Experimental results

Fe (polycrystal, for C, 223 to 423 K) was studied experimentally, and its diffusion prefactor D0 equals 0.008 cm²/s.

Fe0.81Cr0.19 (polycrystal, for Cr, 1073 to 1673 K) was studied experimentally, and its diffusion prefactor D0 equals 0.18 cm²/s.

SiO2 (amorphous, film, thermally grown film, Na+ drift, trapping excluded, for Na, 310 to 450 K) was studied experimentally, and its diffusion prefactor D0 equals 0.033 cm²/s.

As measured, Ti (about 0.1 wt% C, for C, 1223 to 1923 K) is found to have a diffusion prefactor D0 of 0.0032 cm²/s.

SiC (for Be) was studied experimentally, and its diffusion prefactor D0 equals 0.3 cm²/s.

As measured, KCl (for Li, 773 to 1003 K) is found to have a diffusion prefactor D0 of 20 cm²/s.

As measured, SiO2 (amorphous, film, doped poly source, B below 1e19 cm-3, for B) is found to have a diffusion prefactor D0 of 0.31 cm²/s.

Se (polycrystal, for In) was studied experimentally, and its diffusion prefactor D0 equals 5.2e-06 cm²/s.

Ni (polycrystal, for C, 773 to 1073 K) was studied experimentally, and its diffusion prefactor D0 equals 0.08 cm²/s.

As measured, ZnSe (for Cu, 673 to 1073 K) is found to have a diffusion prefactor D0 of 0.0001 cm²/s.

As measured, Si (intrinsic, for Sb) is found to have a diffusion prefactor D0 of 15 cm²/s.

Nb (α phase (H in solid solution), for H, 120 to 293 K) was studied experimentally, and its diffusion prefactor D0 equals 9e-05 cm²/s.

Ni0.947W0.053 (polycrystal, for Ni, 1369 to 1668 K) was studied experimentally, and its diffusion prefactor D0 equals 58 cm²/s.

Fe (Im-3m, polycrystal, α, for Co, 1081 to 1157 K) was studied experimentally, and its diffusion prefactor D0 equals 6.4 cm²/s.

V (bcc, V-48 tracer, fit to data above 1600 C, for V) was studied experimentally, and its diffusion prefactor D0 equals 58 cm²/s.

Li (for Na, 317 to 435 K) was studied experimentally, and its diffusion prefactor D0 equals 0.44 cm²/s.

Zr (β, chemical diffusion, 0.39 at% Sn, for Sn, 1373 to 1573 K) was studied experimentally, and its diffusion prefactor D0 equals 0.00069 cm²/s.

Ge (for Sb, 1073 to 1173 K) was studied experimentally, and its diffusion prefactor D0 equals 1.3 cm²/s.

GaAs (intrinsic diffusivity, for Be) was studied experimentally, and its diffusion prefactor D0 equals 7e-06 cm²/s.

As measured, ZrC (for C, 1923 to 2273 K) is found to have a diffusion prefactor D0 of 10 cm²/s.

GaSb (for Zn) was studied experimentally, and its diffusion prefactor D0 equals 0.04 cm²/s.

U (Im-3m, polycrystal, γ, for Fe, 1060 to 1263 K) was studied experimentally, and its diffusion prefactor D0 equals 0.00027 cm²/s.

MgO (for O, 1573 to 2023 K) was studied experimentally, and its diffusion prefactor D0 equals 2.5e-06 cm²/s.

Al0.965Zn0.035 (interdiffusion, for Zn, 723 to 881 K) was studied experimentally, and its diffusion prefactor D0 equals 0.28 cm²/s.